Reported measurements

FePt (P4/mmm, L1_0) | lab-measured | unit cell a = 3.86 Å
Cd(OH)Br (α-Cu(OH)Cl type) | lab-measured | unit cell a = 6.434 Å, b = 7.327 Å, c = 6.502 Å
TlBa2Ca2Cu3O9 (P4/mmm) | lab-measured | unit cell a = 3.85 Å, c = 15.9 Å
CoO (powder, cubic, crystallite size 47.3 nm, 298 K) | lab-measured | unit cell a = 4.261 Å
ThAs (Fm-3m, NaCl type) | lab-measured | unit cell a = 5.972 Å
Pb3MgNb2O9 (cubic perovskite) | lab-measured | unit cell a = 4.053 Å
ThC2 (monoclinic) | lab-measured | unit cell a = 6.691 Å, b = 4.231 Å, c = 6.744 Å
GeV4Se8 (cubic) | lab-measured | unit cell a = 10.139 Å
Ca4Mg(AsO3OH)2(AsO4)2(H2O)4 (irhtemite) | lab-measured | unit cell a = 16.73 Å, b = 9.48 Å, c = 10.84 Å
Cs3AgGe4Se10(H2O)2 (tetragonal) | lab-measured | unit cell a = 8.956 Å, c = 16.036 Å
Gd2SnS5 (orthorhombic) | lab-measured | unit cell b = 11.29 Å, c = 3.822 Å
SrLi0.23Nb0.69Ti0.08O3 (ceramic, perovskite) | lab-measured | unit cell a = 4 Å